Values from experiment

composition, source, unit cell
"LiLuO2 (I41/amd, powder, tetragonal)", lab-measured, "a = 4.37 Å, c = 9.9 Å"
"FeO (Fm-3m, NaCl type, on Fe boundary)", lab-measured, a = 4.311 Å
Ca2AlFeO5 (orthorhombic), lab-measured, "a = 5.567 Å, b = 14.521 Å, c = 5.349 Å"
"BaTiO3 (Pm-3m, cubic perovskite, above 120 C)", lab-measured, a = 4.018 Å